Values from experiment

MgO by measurement -> electronic permittivity 3
BaSnO3 (flux-grown, 298 K) by measurement -> electronic permittivity 3.3
ZnO (hexagonal, along c) by measurement -> electronic permittivity 4
AlN (film, hexagonal, single-oscillator extrapolation of index, polycrystalline film laser-deposited in vacuum) by measurement -> electronic permittivity 4.4
GaSe (in the basal plane) by measurement -> electronic permittivity 7.5
PbO2 (P42/mnm, rutile type, from n squared) by measurement -> electronic permittivity 6.8
GaP0.625As0.375 (87 K) by measurement -> electronic permittivity 9.6
CdS (P63mc, wurtzite, along c) by measurement -> electronic permittivity 5.2
ZnO (along c, 298 K) by measurement -> electronic permittivity 3.7
TlCl (Pm-3m, CsCl type) by measurement -> electronic permittivity 5.1
PbTe (Fm-3m, 8e+18 carriers per cm³, NaCl type, p-type, Drude fit, 300 K) by measurement -> electronic permittivity 34
SrS (Fm-3m, rock-salt) by measurement -> electronic permittivity 4.4
KNbO3 (n^2 extrapolated to infinite wavelength, along a, 298 K) by measurement -> electronic permittivity 4.8
Ge (amorphous) by measurement -> electronic permittivity 18
LiI (square of refractive index) by measurement -> electronic permittivity 3.8
Ge (square of index extrapolated to zero photon energy) by measurement -> electronic permittivity 16
BaBiO3 by measurement -> electronic permittivity 5.7
CaF2 (fluorite) by measurement -> electronic permittivity 2
ZnS (from n squared) by measurement -> electronic permittivity 5.1
ZrO2 (tetragonal, orientation average) by measurement -> electronic permittivity 4.9
In2O3 (Ia-3, cubic bixbyite) by measurement -> electronic permittivity 4.1
NaBr (square of refractive index, labelled sodium D line) by measurement -> electronic permittivity 2.6
ZnSe by measurement -> electronic permittivity 6